Values from experiment

compound & method & bond length [Å] \\
\hline
Mg28Ge10O48 (Pbam, Mg(1)-O(4), for Mg-O) & experiment & 2 \\
Nd0.8Sr0.2Mn0.8Co0.2O3 (Pnma, powder, orthorhombic perovskite, mean B-O, mixed Mn/Co site, freeze-dried sample, for Mn-O) & experiment & 2 \\
HfTe5 (Cmcm, Te(II) site, for Hf-Te) & experiment & 2.9 \\
CaB2O4 (Pccn, calciborite, shortest, for Ca-O) & experiment & 2.2 \\
MnSe (Fm-3m, NaCl type (B1), for Mn-Se) & experiment & 2.7 \\
CaMg(CO3)2 (R-3, dolomite, corrected for libration, for C-O, 297 K) & experiment & 1.3 \\
N2H6SO4 (P212121, S-O(1), uncorrected for riding motion, for S-O) & experiment & 1.5 \\
AlBr3 (P21/c, AlBr3 type, monoclinic, shortest bond, to terminal Br, for Al-Br) & experiment & 2.2 \\
YBa2Cu3O6.96 (Pmmm, powder, orthorhombic, Cu2-O2 in-plane bond, for Cu-O, 120 K) & experiment & 1.9 \\
AlI3 (average of non-bridging bonds, for Al-I) & experiment & 2.5 \\
CsBr (for Cs-Br) & experiment & 3.7 \\
Fe2B (I4/mcm, CuAl2 type, for Fe-B) & experiment & 2.2 \\
Al2O3 (R-3c, corundum, three longer bonds, to shared-face oxygens, for Al-O) & experiment & 2 \\
La0.85Sr0.15FeO3 (Fe-O1 bond, for Fe-O) & experiment & 2 \\
InTe (I4/mcm, TlSe type, tetrahedral In, for In-Te) & experiment & 2.8 \\
Tl2Ba2CaCu2O8 (I4/mmm, tetragonal Tl-2212, for Ba-O, 298 K) & experiment & 2.8 \\
Zn(NCS)2 (P-1, β, for Zn-S) & experiment & 2.4 \\
PdSe2 (PdS2 type, elongated pyrites variant, four nearest Se, coplanar, for Pd-Se) & experiment & 2.4 \\
N2H6SO4 (P212121, S-O(3), uncorrected for riding motion, for S-O) & experiment & 1.5 \\
Pu31Rh20 (I4/mcm, average over sites, for Pu-Rh) & experiment & 3 \\
Zn2P2O7 (C2/c, α, mean over six-coordinated metal site, for Zn-O, 298 K) & experiment & 2.1 \\
ReB2 (ReB2 type (hP6), for Re-B) & experiment & 2.2 \\
CaMg(CO3)2 (R-3, dolomite, ordered, untreated, for Ca-O) & experiment & 2.4 \\
Fe3Al2Si3O12 (Ia-3d, garnet, eight-fold site, shorter set of four, for Fe-O) & experiment & 2.2 \\